Measured properties

Measurements on Ag0.9792Zn0.0208 (for Ag, 1020 K) yield a diffusion coefficient of 1.8e-10 cm²/s. Measurements on CdSe (interdiffusion, Te fraction up to 0.01, saturated Te2 pressure, for Te, 1073 K) yield a diffusion coefficient of 1.9e-10 cm²/s. By experiment, one obtains for La0.6Ca0.4Co0.8Fe0.2O3 (tracer, oxygen-deficient (3-delta), pO2 70 kPa, for O, 1073 K) a diffusion coefficient of 1e-07 cm²/s. By experiment, one obtains for Zr (α, for Fe, 973 K) a diffusion coefficient of 3.7e-08 cm²/s. By experiment, one obtains for ZnO (for O, 1373 K) a diffusion coefficient of 6.16e-15 cm²/s. Measurements on GaN (Mg+N implanted, gyrotron anneal only, at Matano plane, for Mg, 1693 K) yield a diffusion coefficient of 1.2e-12 cm²/s. By experiment, one obtains for Mo (polycrystal, volume diffusion, large-grained, for W, 2103 K) a diffusion coefficient of 5.8e-12 cm²/s. By experiment, one obtains for Cu2O (self-diffusion, Cu-deficient, O2 pressure 101.325 hPa, for Cu, 1273 K) a diffusion coefficient of 8.3e-08 cm²/s. Measurements on Ti0.951Mo0.049 (bcc, impurity diffusion, for Zr, 1373 K) yield a diffusion coefficient of 4.51e-09 cm²/s. By experiment, one obtains for Cu0.72Zn0.28 (α, partial (intrinsic) chemical diffusion coefficient, for Cu, 1163 K) a diffusion coefficient of 1.2e-08 cm²/s. Measurements on Pb (for Au, 573 K) yield a diffusion coefficient of 1.5e-06 cm²/s. Measurements on Fe3Si (for Fe, 1373 K) yield a diffusion coefficient of 7e-07 cm²/s. By experiment, one obtains for Fe (chemical diffusion, 0-1.3 at% W, for W, 1553 K) a diffusion coefficient of 3.7e-10 cm²/s. By experiment, one obtains for Fe (bcc, low-carbon iron, for H, 293 K) a diffusion coefficient of 8.3e-05 cm²/s. Measurements on CoAl2O4 (Fd-3m, spinel, in equilibrium with Al2O3, for Co, 1473 K) yield a diffusion coefficient of 2.5e-11 cm²/s. By experiment, one obtains for V0.05Zr0.775Ti0.175 (main ternary interdiffusion coefficient, Ti solvent-fixed frame, for Zr, 1073 K) a diffusion coefficient of 2.8e-10 cm²/s. By experiment, one obtains for Si (for Ga, 1473 K) a diffusion coefficient of 3.3e-12 cm²/s. Measurements on CoFe2O4 (spinel, self-diffusion, for Co, 1353 K) yield a diffusion coefficient of 2.7e-11 cm²/s. Measurements on LiMo6S8 (chemical diffusion coefficient, for Li, 300 K) yield a diffusion coefficient of 1.1e-07 cm²/s. Measurements on La0.5Sr0.5MnO3 (tracer, oxygen-deficient (3-delta), pO2 70 kPa, for O, 1173 K) yield a diffusion coefficient of 3e-12 cm²/s. By experiment, one obtains for Pr2NiO4 (K2NiF4 type, tracer D*, oxygen-excess (4+delta), for O, 973 K) a diffusion coefficient of 9e-08 cm²/s. Measurements on Fe (zone-refined, for H, 298 K) yield a diffusion coefficient of 6.1e-05 cm²/s. Measurements on CdS (approximate value, for Yb, 1233 K) yield a diffusion coefficient of 1.3e-09 cm²/s. Measurements on Cu (for Cu, 1173 K) yield a diffusion coefficient of 3.6e-10 cm²/s. By experiment, one obtains for Ag (16.6 at% Zn, for Zn, 1023 K) a diffusion coefficient of 6.9e-09 cm²/s. By experiment, one obtains for NiAl2O4 (spinel, average across growing product layer, derived from parabolic rate constant, thermal heating without irradiation, for Al, 1373 K) a diffusion coefficient of 2.4e-15 cm²/s. By experiment, one obtains for Co0.9Ga0.0667O (polycrystal, tracer diffusion, 90-95% dense, for Co, 1783 K) a diffusion coefficient of 2.85e-07 cm²/s. By experiment, one obtains for NaCl (for Cl, 1035 K) a diffusion coefficient of 2.52e-09 cm²/s. Measurements on SiC (effective, slow branch, for Al, 2573 K) yield a diffusion coefficient of 6e-12 cm²/s. By experiment, one obtains for AgI (for Li, 653 K) a diffusion coefficient of 2.3e-05 cm²/s. Measurements on SiO2 (amorphous, for Ne, 1273 K) yield a diffusion coefficient of 2.5e-06 cm²/s. By experiment, one obtains for LiNbO3 (chemical diffusion of Li2O, in-diffusion, crystal initially at Li2O-deficient phase boundary, for Li, 1373 K) a diffusion coefficient of 8e-08 cm²/s.